Values from experiment

Q: What unit cell has been measured for Bi0.65Nd0.35FeO3 (polycrystal, orthorhombic orthoferrite, 298 K)?
A: a = 5.44 Å, b = 5.59 Å, c = 7.8 Å.

Q: What unit cell has been measured for PbO (P4/nmm, litharge (red, α, B10 type))?
A: a = 3.947 Å.

Q: What unit cell has been measured for KAl3(SO4)2(OH)6 (R-3m, alunite, synthesized at 250 C, 104% of stoichiometric water)?
A: a = 6.983 Å, c = 17.334 Å.

Task: give the experimental result for Ba(In0.67U0.33)O3 (Fm-3m, (NH4)3FeF6 type).
Answer: unit cell a = 8.512 Å

Task: give the experimental result for Fe3C (cementite).
Answer: unit cell a = 4.525 Å, b = 5.09 Å, c = 6.744 Å

Task: give the experimental result for Co2Si2O6 (orthopyroxene).
Answer: unit cell a = 18.296 Å, b = 8.923 Å, c = 5.204 Å

Task: give the experimental result for RuSbS (arsenopyrite type, 298 K).
Answer: unit cell b = 6.144 Å

Q: What unit cell has been measured for MgAl2O4 (spinel)?
A: a = 8.09 Å.

Q: What unit cell has been measured for (NH4)12Al12Si12O48 (Fm-3c, zeolite A, dehydrated, ammonium-exchanged)?
A: a = 24.568 Å.

Q: What unit cell has been measured for CdIn2Se4 (tetragonal pseudocubic, cell with a = 581.5 pm)?
A: c = 11.63 Å.

Task: give the experimental result for La2O3 (P-3m1, hexagonal).
Answer: unit cell a = 3.937 Å, c = 6.13 Å

Q: What unit cell has been measured for BAsO4 (H0_7 type)?
A: a = 4.468 Å, c = 6.81 Å.

Q: What unit cell has been measured for TeI3AsF6?
A: a = 8.243 Å, b = 10.755 Å, c = 12.66 Å.

Q: What unit cell has been measured for TlBiSe2 (R-3m, rhombohedral, hexagonal axes)?
A: a = 4.24 Å, c = 22.33 Å.

Task: give the experimental result for MgFe2O4 (Fd-3m, spinel, high-temperature form).
Answer: unit cell a = 8.397 Å

Q: What unit cell has been measured for La0.65Pb0.35MnO3 (Pm-3m, film, cubic perovskite, out-of-plane, from (200) peak, 1000 Å film on LaAlO3)?
A: a = 3.866 Å.

Q: What unit cell has been measured for Tl2Pd3SnS6 (hexagonal)?
A: a = 12.33 Å, c = 18.18 Å.

Q: What unit cell has been measured for LaNi4.5Al0.5 (P6/mmm, powder, nominal composition, 298 K)?
A: a = 5.04 Å, c = 4.023 Å.

Q: What unit cell has been measured for MgTiO3 (R-3, powder, geikielite, after cooling from 890 C, 298 K)?
A: a = 5.054 Å, c = 13.905 Å.

Task: give the experimental result for CsSnI3 (γ (orthorhombic), Pnam setting, 300 K).
Answer: unit cell a = 8.688 Å, b = 8.643 Å, c = 12.378 Å

Task: give the experimental result for Yb(OH)3 (hexagonal).
Answer: unit cell a = 6.22 Å, c = 3.5 Å

Q: What unit cell has been measured for Tl2Fe2(SO4)3 (P213, langbeinite)?
A: a = 10.108 Å.

Q: What unit cell has been measured for La0.67Ba1.34Cu3O7 (La-123 structure)?
A: a = 3.907 Å, c = 11.723 Å.

Task: give the experimental result for Tl2Mo6Se6 (P63/m, Tl2Mo6Se6 type).
Answer: unit cell c = 4.482 Å